The energy gap is 3.18 eV for Li₂Mg₂Ge₂S₆ and 4.1 eV for BaAl₂S₄.